[experimental] Ni (99.98% pure, 273 to 373 K): thermal conductivity = 79 W/(m K)